Experimental results

In the laboratory, Fe0.987Cr0.013 (bcc, average field, annealed at 1173 K, for Fe) shows a hyperfine field of 33 T.

According to lab measurements, FeOOH (goethite, for Fe, 77 K) has a hyperfine field of 50 T.

In the laboratory, La2Co14B (8j2 site, for Co, along c, 4.2 K) shows a hyperfine field of 17.05 T.

According to lab measurements, Fe0.49Rh0.51 (fcc, average of broad distribution, for Fe, 4.2 K) has a hyperfine field of 15 T.

According to lab measurements, Li0.5Cr1.25Fe1.25O4 (ceramic, spinel, octahedral B site, for Fe, 77 K) has a hyperfine field of 50.3 T.

According to lab measurements, Mg0.756Mn0.244Fe2O4 (powder, for Fe) has a hyperfine field of 42.7 T.

According to lab measurements, Fe2.5Cr0.5Al0.5Si0.5 (Fe with 3 Fe nearest neighbours, for Fe, 298 K) has a hyperfine field of 14.05 T.

According to lab measurements, Fe3C (Pnma, θ, for Fe) has a hyperfine field of 20.8 T.

In the laboratory, FePO4 (P3121, α, for Fe, 16 K) shows a hyperfine field of 42.74 T.

In the laboratory, Gd2Co7B3 (Gd 2e site, for Gd, 4.2 K) shows a hyperfine field of 12.9 T.

In the laboratory, Fe (bcc, for Fe, 298 K) shows a hyperfine field of 33.062 T.

In the laboratory, SrRuO3 (approximate value, for Ru) shows a hyperfine field of 35 T.

In the laboratory, Gd (P63/mmc, hcp, at interstitial positive muon, negative sign, Lorentz and dipolar fields subtracted, for mu+, 93 K) shows a hyperfine field of 0.796 T.

In the laboratory, PrCo3FeB (6i2 site, for Fe, 298 K) shows a hyperfine field of 13.32 T.

In the laboratory, Sm3Fe5O12 (Ia-3d, garnet, tetrahedral d site, second orientation (intensity 4 of 4:2:4), for Fe, 295 K) shows a hyperfine field of 40.6 T.

According to lab measurements, Y3Fe5O12 (Ia-3d, garnet, tetrahedral d site, 0.50 T applied field, for Fe, along [111], 298 K) has a hyperfine field of 39.4 T.